Experimental results

Q: What hyperfine field has been measured for Fe2(PO4)O (α, Fe(II) site, for Fe, 30 K)?
A: 24.1 T.

Task: give the experimental result for Fe ((110) face, surface-layer atoms of (110) surface, not bulk, for Fe).
Answer: hyperfine field 30.88 T

Q: What hyperfine field has been measured for Ni (dilute 59Co impurity in Ni host, negative sign, for Co)?
A: 12.13 T.

Q: What hyperfine field has been measured for Fe (powder, α, crystalline phase in chemically reduced Fe-B powder, for Fe, 298 K)?
A: 33.1 T.

Task: give the experimental result for CuFe2O4 (spinel, A-site, for Fe, 298 K).
Answer: hyperfine field 48 T

Task: give the experimental result for FeOOH (akaganeite (β), for Fe, 77 K).
Answer: hyperfine field 47.4 T

Task: give the experimental result for Fe0.714Mn0.286 (hcp, extrapolated to 0 K, cold rolled, for Fe, 0 K).
Answer: hyperfine field 1.6 T

Q: What hyperfine field has been measured for Fe2O3 (maghemite, approximate, single-sextet fit, well-crystalline, for Fe, 298 K)?
A: 50 T.

Q: What hyperfine field has been measured for Fe2O3 (maghemite (γ), site with isomer shift 0.27 mm/s, for Fe, 300 K)?
A: 49.9 T.

Task: give the experimental result for Fe2.625Cr0.375Al0.5Si0.5 (Fe with 3 Fe nearest neighbours, for Fe, 298 K).
Answer: hyperfine field 14.48 T

Q: What hyperfine field has been measured for NiFe2O4 (Fe3+, for Fe, 298 K)?
A: 51 T.

Task: give the experimental result for Fe2O3 (α (haematite), octahedral Fe3+, for Fe, 298 K).
Answer: hyperfine field 52.1 T

Q: What hyperfine field has been measured for CuFe0.965Ga0.035O2 (sextet with spins 14° from c-axis, for Fe, 4.2 K)?
A: 51.3 T.